## Co (film, 2p3/2, metallic Co layer in Pt/Co/MgO multilayer, for Co)
Measured results
core-level binding energy: 777.9 eV

## Lu (3s1/2, for Lu)
Measured results
core-level binding energy: 2491 eV